| formula | refractive index, measured |
|---|---|
| CsInFe(CN)6 | 1.605 |
| MgCO3 (at 589 nm, magnesite, in the basal plane) | 1.717 |